Laboratory data

formula & method & bond length [Å] \\
\hline
PrBrH2 (R-3m, for Pr-Br) & experiment & 3 \\
NaB15 (Imma, average within icosahedra, for B-B) & experiment & 1.8 \\
AuCN (for Au-N) & experiment & 2 \\
CdBr2 (R-3m, CdCl2 type, for Cd-Br) & experiment & 2.8 \\
Te4O9 (Te(IV) site, shortest of four bonds, for Te-O) & experiment & 1.9 \\
Pu2S3 (Th3P4 type, for Pu-S) & experiment & 2.9 \\
K2Pb(BeF4)2 (R-3m, palmierite type, for Pb-F) & experiment & 2.6 \\
K2PbCu(NO2)6 (for N-O) & experiment & 1.3 \\
KHF2 (F to F across hydrogen bond, for F-F) & experiment & 2.3 \\
Ho7NiI12 (R-3, shortest Ho-I, cluster Ho site, for Ho-I, 293 K) & experiment & 3.1 \\
Fe3C (cementite, prismatic coordination, for Fe-C) & experiment & 2 \\
Ag2(HSO4)2(H2SO4) (mean, unprotonated O, H2SO4 tetrahedra, for S-O) & experiment & 1.4 \\